Laboratory data

compound	refractive index (measured)
KI (at 404.7 nm, 296 K)	1.7164
UPCl10 (at 589 nm, least principal value)	1.697
Al4C3 (at 700 nm, along c, 298 K)	2.75
Ar (at 589 nm, solid, 20 K)	1.291
KIO4 (I41/a, at 589 nm, tetragonal, H0_4, in the basal plane)	1.62
Na5Ti2(Si2O7)(PO4)O2 (P1, at 589 nm, lomonosovite, greatest principal value)	1.778
CaFe3Si2O8(OH) (at 589 nm, ilvaite, middle principal value)	1.87
KAlSi3O8 (C2/m, at 589 nm, orthoclase, greatest principal value)	1.527